Laboratory data

According to lab measurements, Sn (I41/amd, β (white tin), tetragonal, adiabatic, 301 K) has an elastic constant C33 of 88 GPa.

According to lab measurements, ZnO (zincite, 298 K) has an elastic constant C33 of 218 GPa.

According to lab measurements, S (α) has an elastic constant C33 of 18.3 GPa.

According to lab measurements, MgSiO3 (R-3, ilmenite structure, 298 K) has an elastic constant C33 of 382 GPa.

In the laboratory, Hg (R-3m, α-Hg, 83 K) shows an elastic constant C33 of 50.5 GPa.

According to lab measurements, Sb (trigonal, 295 K) has an elastic constant C33 of 45 GPa.

In the laboratory, CaB2Si2O8 (danburite, 298 K) shows an elastic constant C33 of 211 GPa.

According to lab measurements, MgSiO3 (ilmenite) has an elastic constant C33 of 382 GPa.

According to lab measurements, SiO2 (α-quartz, constant electric field) has an elastic constant C33 of 105.75 GPa.

According to lab measurements, Lu (P63/mmc, hcp, 147.4 K) has an elastic constant C33 of 82.47 GPa.

In the laboratory, AlN shows an elastic constant C33 of 389 GPa.

In the laboratory, K2Pt(CN)4Br0.3(H2O)3 (first sound, protonated, tetragonal, 290 K) shows an elastic constant C33 of 33.8 GPa.

In the laboratory, NiS (paramagnetic metal phase, above the first-order transition) shows an elastic constant C33 of 190 GPa.

In the laboratory, Al2O3 (trigonal, 300 K) shows an elastic constant C33 of 499.11 GPa.

According to lab measurements, KH2PO4 (tetragonal, 293 K) has an elastic constant C33 of 56.2 GPa.

According to lab measurements, Re (78 K) has an elastic constant C33 of 699.7 GPa.

According to lab measurements, WC (P-6m2, α-WC) has an elastic constant C33 of 972 GPa.

According to lab measurements, CaSO4 (orthorhombic, 298 K) has an elastic constant C33 of 111.8 GPa.

According to lab measurements, SiO2 (α, 298 K) has an elastic constant C33 of 106.2 GPa.

In the laboratory, BN (P63/mmc, hexagonal, pyrolytic) shows an elastic constant C33 of 18.7 GPa.

According to lab measurements, Ca5(PO4)3F (fluoroapatite) has an elastic constant C33 of 185 GPa.

According to lab measurements, NH4H2AsO4 (KDP type) has an elastic constant C33 of 29.56 GPa.

In the laboratory, Be (hexagonal, adiabatic, 293 K) shows an elastic constant C33 of 357 GPa.

In the laboratory, NiZr2 (tetragonal, 293 K) shows an elastic constant C33 of 144.8 GPa.

According to lab measurements, SiC (4H, 298 K) has an elastic constant C33 of 547 GPa.

In the laboratory, In (bct, 300 K) shows an elastic constant C33 of 45.3 GPa.

In the laboratory, In shows an elastic constant C33 of 45.1 GPa.

In the laboratory, Be3Al2Si6O18 (beryl, sea green beryl, 298 K) shows an elastic constant C33 of 265 GPa.

In the laboratory, Zr (hexagonal, 298 K) shows an elastic constant C33 of 164.8 GPa.

According to lab measurements, Si3N4 (β) has an elastic constant C33 of 574 GPa.

According to lab measurements, Al2O3 (1800 K) has an elastic constant C33 of 432.5 GPa.

According to lab measurements, Re (298 K) has an elastic constant C33 of 682.7 GPa.